{"formula": "CdCl2(H2O)2.5 (298.15 K)", "source": "measured", "standard entropy [J/(mol K)]": 227.2}